composition, source, spontaneous polarisation [μC/cm²]
"KIO3 (perovskite, may be a minimum value from hysteresis loops, 173 K)", experimental, 2.9
"PbZr0.4Ti0.6O3 (film, remanent, zero field, epitaxial film on SrTiO3 (100), along c)", experimental, 66
LiNbO3 (remanent polarisation), experimental, 70
Pb5Ge3O11, experimental, 5
"NaNbO3 (saturation polarisation, at Curie temperature, 73 K)", experimental, 12
KH2PO4 (below Curie temperature of 123 K), experimental, 5.33
"TbMnO3 (orthorhombic, spin-induced, maximum value, approximate, along c)", experimental, 0.08
"LiNbO3 (R3c, LiNbO3 type, maximum spontaneous polarisation)", experimental, 71
"CoCr2O4 (Fd-3m, spinel, approximate maximum, conical-spin induced, along [-110])", experimental, 0.0002
"PbZr0.53Ti0.47O3 (film, rhombohedral, unpoled 1.5 um film, 50 Hz loop, normal to substrate)", experimental, 24
NaNH4SeO4(H2O)2 (173 K), experimental, 0.48
"BiFeO3 (R3c, rhombohedral perovskite, along [111])", experimental, 100